## Ge (in vacuum)
Measured results
work function: 4.8 eV

## W (Richardson constant also fitted)
Measured results
work function: 4.52 eV

## Na (bcc)
Measured results
work function: 2.75 eV

## Nb (clean surface in vacuum)
Measured results
work function: 3.99 eV

## Mo
Measured results
work function: 4.67 eV

## C (graphite)
Measured results
work function: 4.3 eV

## W ((110) face)
Measured results
work function: 5.48 eV

## Cs
Measured results
work function: 2.15 eV

## Nb ((110) face)
Measured results
work function: 4.33 eV

## Cr (Im-3m, A2 (bcc))
Measured results
work function: 4.37 eV

## Tl
Measured results
work function: 3.63 eV

## Ca (fcc)
Measured results
work function: 2.9 eV

## Li (Im-3m, bcc, 298 K)
Measured results
work function: 2.93 eV

## Rh
Measured results
work function: 5.03 eV

## Ge
Measured results
work function: 5.02 eV

## VB2
Measured results
work function: 3.88 eV

## Mo ((110) face, bcc, mean of 3 values)
Measured results
work function: 5.12 eV

## Ge (Fd-3m, diamond)
Measured results
work function: 4.5 eV

## ZnO (P63mc, wurtzite, nominal, varies with doping and surface)
Measured results
work function: 4.5 eV

## LaB6 ((346) face)
Measured results
work function: 2.41 eV

## Nb
Measured results
work function: 4.5 eV

## Cs (typical value, 293 K)
Measured results
work function: 1.9 eV

## Al
Measured results
work function: 4.14 eV

## W ((112) face, from Richardson plot)
Measured results
work function: 4.65 eV

## Re (polycrystal, Richardson value with fitted prefactor)
Measured results
work function: 4.7 eV

## Cu (film, as evaporated, unsintered)
Measured results
work function: 4.61 eV

## TaC (vacuum work function)
Measured results
work function: 3.7 eV

## Mo
Measured results
work function: 4.38 eV

## K (polycrystal, preferred literature value)
Measured results
work function: 2.3 eV

## K (Im-3m, polycrystal, bcc)
Measured results
work function: 2.3 eV

## Pt ((111) face)
Measured results
work function: 6.1 eV

## Ta (Richardson constant A = 60 A/cm2/K2)
Measured results
work function: 4.07 eV